Reported measurements

As measured, Si (amorphous, film, to metallic phase, unhydrogenated) is found to have a transition pressure of 100 kbar.

As measured, LaAg (Pm-3m, polycrystal, CsCl type, to tetragonally distorted structure, quasihydrostatic, preliminary, 300 K) is found to have a transition pressure of 16 kbar.

SiO2 (coesite, to stishovite, 298 K) was studied experimentally, and its transition pressure equals 93 kbar.

As measured, SiO2 (coesite, to stishovite) is found to have a transition pressure of 80 kbar.

Si (beta-Sn, to simple hexagonal structure) was studied experimentally, and its transition pressure equals 130 kbar.

C (graphite, to diamond, 3273 K) was studied experimentally, and its transition pressure equals 130 kbar.

CeAl2 (gamma-alpha-type electronic transition, approximate) was studied experimentally, and its transition pressure equals 70 kbar.

As measured, NiSO4 (VI, to NiSO4 VII, read from phase diagram, 603 K) is found to have a transition pressure of 106 kbar.

FeF2 (distorted fluorite, cubic, to hexagonal phase; approximate, 298 K) was studied experimentally, and its transition pressure equals 220 kbar.

As measured, BaTiO3 (tetragonal, ferroelectric to cubic paraelectric phase, 358 K) is found to have a transition pressure of 5.5 kbar.

SiO2 (Cc, low tridymite (monoclinic Cc), to 10-layer orthorhombic tridymite, metastable, 298 K) was studied experimentally, and its transition pressure equals 5 kbar.

Ag2HgI4 (third transition under pressure, from a high-pressure phase) was studied experimentally, and its transition pressure equals 44 kbar.

P (red, to black phosphorus, static, with shear, 298 K) was studied experimentally, and its transition pressure equals 40 kbar.

TeO2 (P41212, paratellurite, to orthorhombic structure) was studied experimentally, and its transition pressure equals 8 kbar.

As measured, Ge (shock stress, first transition, along [111]) is found to have a transition pressure of 125 kbar.

As measured, GaAs (F-43m, powder, zincblende, to orthorhombic structure, on loading, 301 K) is found to have a transition pressure of 172 kbar.

InSb (to high-pressure phase) was studied experimentally, and its transition pressure equals 23 kbar.

Fe3O4 (magnetite, to high-pressure phase, under shock loading) was studied experimentally, and its transition pressure equals 216 kbar.

GaAs (F-43m, zincblende, to orthorhombic distortion of NaCl structure (GaAs II), beginning of transition) was studied experimentally, and its transition pressure equals 172 kbar.

As measured, RbCl (6-coordinate, to 8-coordinate structure) is found to have a transition pressure of 5.5 kbar.

As measured, ZnO (P63mc, wurtzite, to NaCl structure) is found to have a transition pressure of 100 kbar.

InSb (F-43m, (111) face, zincblende, to metallic high-pressure form, on loading under non-hydrostatic uniaxial stress normal to the face (vertical stress component)) was studied experimentally, and its transition pressure equals 18 kbar.

As measured, Cs (isostructural transition) is found to have a transition pressure of 42 kbar.